V₃Pb
Band gap: 0 eV

V₃Re
Band gap: 0 eV

Cu₂V₂O₇
Band gap: 2.2 eV

CaV₂O₄
Band gap: 0.07 eV